{"formula": "TiB2 (P6/mmm, ceramic, HK0.1, >95% dense, 298 K)", "source": "measured", "Knoop hardness [kgf/mm²]": 2600}
{"formula": "ZnSe", "source": "measured", "Knoop hardness [kgf/mm²]": 130}
{"formula": "LiF (Fm-3m, (110) face, rocksalt, along [001])", "source": "measured", "Knoop hardness [kgf/mm²]": 98}
{"formula": "ZnS", "source": "measured", "Knoop hardness [kgf/mm²]": 350}
{"formula": "CaF2", "source": "measured", "Knoop hardness [kgf/mm²]": 170}
{"formula": "NbB2 (P6/mmm, AlB2 type, 30 g load)", "source": "measured", "Knoop hardness [kgf/mm²]": 2594}
{"formula": "CdS (298 K)", "source": "measured", "Knoop hardness [kgf/mm²]": 122}
{"formula": "SiC (0.1 kgf load)", "source": "measured", "Knoop hardness [kgf/mm²]": 3270}
{"formula": "SiC (green SiC abrasive grain)", "source": "measured", "Knoop hardness [kgf/mm²]": 2837}
{"formula": "InP (F-43m, zinc-blende)", "source": "measured", "Knoop hardness [kgf/mm²]": 540}
{"formula": "W (Im-3m, (001) face, bcc, along [110])", "source": "measured", "Knoop hardness [kgf/mm²]": 375}
{"formula": "Si3N4 (ceramic, hot pressed)", "source": "measured", "Knoop hardness [kgf/mm²]": 2000}
{"formula": "Si3N4 (ceramic, 100 g load)", "source": "measured", "Knoop hardness [kgf/mm²]": 2200}
{"formula": "TiB2 (P6/mmm, ceramic, HK0.1, >95% dense, 1273 K)", "source": "measured", "Knoop hardness [kgf/mm²]": 700}
{"formula": "SiO2 (P3221, α-quartz, along c)", "source": "measured", "Knoop hardness [kgf/mm²]": 900}
{"formula": "TlCl (cubic, 500 g load, <100> and <110> directions)", "source": "measured", "Knoop hardness [kgf/mm²]": 12.8}
{"formula": "Ti ((0001) face, α, 100 g load, crystal C)", "source": "measured", "Knoop hardness [kgf/mm²]": 92}
{"formula": "SiC (100 g load, approximate)", "source": "measured", "Knoop hardness [kgf/mm²]": 2500}
{"formula": "TiC (approximate, 120 g load)", "source": "measured", "Knoop hardness [kgf/mm²]": 2600}
{"formula": "CdTe", "source": "measured", "Knoop hardness [kgf/mm²]": 56}
{"formula": "Ag3Sn (Cu3Ti type (oP8))", "source": "measured", "Knoop hardness [kgf/mm²]": 138}
{"formula": "As2Se3 (amorphous)", "source": "measured", "Knoop hardness [kgf/mm²]": 156.2}
{"formula": "SiC (black crystal, 100 g load)", "source": "measured", "Knoop hardness [kgf/mm²]": 2839}
{"formula": "KBr (Fm-3m, (100) face, NaCl structure, along [100])", "source": "measured", "Knoop hardness [kgf/mm²]": 8.1}